Measured properties

composition, source, resistivity [μΩ cm]
Mn (298 K), experimental, 170
Pt0.9155W0.0845 (Pt-8 wt% W), experimental, 62
"Be (residual resistivity subtracted, 295 K)", experimental, 3.25
V, experimental, 19.5
Li (293 K), experimental, 9.28
"Au (99.999+% pure, 293 K)", experimental, 2.35
"Bi2Sr2CaCu2O8 (film, Tc about 85 K, in the basal plane, 100 K)", experimental, 240
Sn (298 K), experimental, 11.09
Ag4Sn (Mg type (hP2)), experimental, 58.1
"Pd (wrought metal, 293 K)", experimental, 10.8
"Al (ideal part, residual resistivity excluded, 273 K)", experimental, 2.5
"Mg (printed as conductivity, 473 K)", experimental, 7.491
"NbN (ε, hexagonal)", experimental, 60
"Ti3GeC2 (MAX phase, residual resistivity ratio 5.6, 300 K)", experimental, 28
"Ta (ideal, residual resistivity subtracted, 273 K)", experimental, 12.1
"Cu2SnTe3 (conductivity, metallic compound, 298 K)", experimental, 71.429